{"formula": "TiO2 (effective thermionic work function at T, 2000 K)", "source": "experimental", "work function [eV]": 4.7}